Experimental results

## BaY2F8 (along b, 298 K)
Experimental results
thermal conductivity: 3.5 W/(m K)

## H2O (P63/mmc, ice Ih, 243.15 K)
Experimental results
thermal conductivity: 2.476 W/(m K)